Experimental results

According to lab measurements, La2CuO4 (K2NiF4 type, orthorhombic Bmab, approximate, a ≈ b) has a unit cell of a = 5.4 Å.